{"formula": "NaAlSi3O8 (low albite, triclinic; x2 parallel to b, x1 perpendicular to b and c)", "source": "measured", "elastic constant C45 [GPa]": -2.4}